{"formula": "PdCl2 (298 K)", "source": "lab-measured", "standard entropy [J/(mol K)]": 103.76}
{"formula": "(NH4)2SO4 (298 K)", "source": "lab-measured", "standard entropy [J/(mol K)]": 220.1}
{"formula": "Se (298 K)", "source": "lab-measured", "standard entropy [J/(mol K)]": 41.97}
{"formula": "RuO4 (298 K)", "source": "lab-measured", "standard entropy [J/(mol K)]": 146.4}
{"formula": "Sb (rhombohedral, uncertain, 298 K)", "source": "lab-measured", "standard entropy [J/(mol K)]": 45.7}
{"formula": "NaBH4 (298 K)", "source": "lab-measured", "standard entropy [J/(mol K)]": 101.5}
{"formula": "PtS (298 K)", "source": "lab-measured", "standard entropy [J/(mol K)]": 55.1}
{"formula": "P4Se3 (α, 298.15 K)", "source": "lab-measured", "standard entropy [J/(mol K)]": 239.6}